Reported measurements

| formula | diffusion prefactor D0 [cm²/s], experimental |
|---|---|
| Ti (β, low-temperature term of two-exponential fit, for Ti, 1173 to 1813 K) | 0.000358 |
| Cu0.735Zn0.265 (for Zn, 1068 to 1163 K) | 0.62 |
| Si (interstitialcy mechanism, for Zn) | 0.1 |
| Si (for O) | 0.07 |
| Ca0.19Zr0.81O1.81 (Fm-3m, cubic fluorite, low-temperature regime, for O) | 0.021 |
| GaAs (high Si concentration, SiO2 cap, for Si) | 0.11 |
| SiO2 (amorphous, first of two entries, for Au) | 8.2e-10 |
| Li (polycrystal, first term of two-exponential fit, for Li, 227 to 451 K) | 0.196 |